formula	refractive index (lab-measured)
SrTiO3 (visible light)	2.41
KCl (at 589 nm, sylvite, 291 K)	1.4904
Na2Si2O5 (at 589 nm, orthorhombic, lower of two listed indices)	1.5
Ag (at 376 nm, bulk sample)	0.09
NaAlSi3O8 (P-1, at 589 nm, albite, middle principal value)	1.529
KFe(SO4)2(H2O)12 (at 718 nm, alum, relative to air, 280 to 284 K)	1.4764
Mg(ClO4)2(H2O)6 (at 589 nm, along c)	1.458
MgB2O4(H2O)3 (P42, at 589 nm, pinnoite, greatest principal value)	1.575